- SiC (P63mc, 4H, zero Al content, trace impurities possible): unit cell (experimental) c = 10.082 Å
- Cs3Cr2Br3Cl6 (P63/mmc, Cs3Cr2Cl9 type): unit cell (experimental) a = 7.336 Å, c = 18.181 Å
- Sr2Fe3Al4(PO4)4(OH)10 (lulzacite): unit cell (experimental) a = 5.457 Å, b = 9.131 Å, c = 9.769 Å
- CaPb2TeO6 (monoclinic): unit cell (experimental) a = 10.229 Å, b = 5.793 Å, c = 10.17 Å
- LuFe4B (P6/mmm, CeCo4B type, 298 K): unit cell (experimental) c = 6.933 Å
- DyCo4B4 (P42/nmc, 298 K): unit cell (experimental) a = 5.026 Å, c = 7.014 Å
- TeF6 (cubic, 233 K): unit cell (experimental) a = 6.33 Å
- AlB12 (P43212, α): unit cell (experimental) a = 10.158 Å
- Mn5(SiO4)2(OH)2 (alleghanyite, natural, a-unique setting, alpha = 108.64 deg): unit cell (experimental) a = 4.85 Å, b = 10.72 Å, c = 8.275 Å
- USi (orthorhombic): unit cell (experimental) a = 5.66 Å, b = 7.66 Å, c = 3.92 Å
- K6V3Mo10O40(H2O)13 (P-43m, α-Keggin-type): unit cell (experimental) a = 10.612 Å
- Sn21Cl16(OH)14O6 (R32, hexagonal axes): unit cell (experimental) a = 10.018 Å, c = 44.03 Å
- BaF2 (Fm-3m, fluorite): unit cell (experimental) a = 6.199 Å
- Si3N4 (P31c, α): unit cell (experimental) a = 7.818 Å, c = 5.591 Å
- CoSe2 (Pa-3, pyrite): unit cell (experimental) a = 5.861 Å
- LaMn0.8Na0.2O3 (powder, pseudocubic cell): unit cell (experimental) a = 3.916 Å
- Fe3C (cementite): unit cell (experimental) a = 5.09 Å, b = 6.74 Å, c = 4.52 Å
- CuCrSe2 (rhombohedral): unit cell (experimental) a = 3.676 Å, c = 19.37 Å
- NbN (powder, cubic, combustion-synthesized powder): unit cell (experimental) a = 4.385 Å
- CdGaF5 (CaFeF5 type): unit cell (experimental) b = 9.82 Å, c = 7.49 Å
- (H3O)Ti2B(PO4)4(H2O) (tetragonal): unit cell (experimental) a = 6.321 Å, c = 16.436 Å
- ZnAl2Te4 (structure assignment uncertain, 298 K): unit cell (experimental) a = 5.904 Å, c = 12.05 Å
- V8O15 (triclinic Magnéli phase, 298 K): unit cell (experimental) a = 5.42 Å, b = 7.02 Å, c = 40.65 Å
- AgFe8S8 (Fm-3m, argentopentlandite): unit cell (experimental) a = 10.521 Å
- BaTiO3 (tetragonal): unit cell (experimental) a = 3.992 Å, c = 4.032 Å
- Mn (Im-3m, δ, bcc): unit cell (experimental) a = 3.075 Å
- TbFe2Ge2 (I4/mmm, CeAl2Ga2 type): unit cell (experimental) a = 3.968 Å, c = 10.446 Å
- CoInCrS4 (Fd-3m, spinel): unit cell (experimental) a = 10.05 Å
- Na2CeO3 (Fm-3m, rock salt): unit cell (experimental) a = 4.83 Å
- PbTe (Fm-3m, NaCl type (B1)): unit cell (experimental) a = 6.44 Å
- Mn5Si4O10(OH)6 (bementite): unit cell (experimental) b = 17.5 Å
- CrOOH (guyanaite): unit cell (experimental) a = 4.861 Å, b = 4.292 Å, c = 2.96 Å